SrB6 by measurement -> melting point 2235 °C
TiC (Fm-3m, B1) by measurement -> melting point 3150 °C
K2SnTe5 (tetragonal) by measurement -> melting point 329 °C
PtF6 by measurement -> melting point 61.3 °C
Rb2Te by measurement -> melting point 775 °C
LiBH4 (melts with decomposition) by measurement -> melting point 280 °C
PbTe (Fm-3m, NaCl type) by measurement -> melting point 920 °C
EuB6 (Pm-3m, cubic, CsCl type) by measurement -> melting point 2660 °C
Cu4La (incongruent, approximate) by measurement -> melting point 785 °C
HfB2 (P6/mmm, AlB2 type) by measurement -> melting point 3250 °C
Cu0.53Ni0.47 (thermocouple alloy, 45 wt% Ni) by measurement -> melting point 1270 °C
Ag (approximate) by measurement -> melting point 960 °C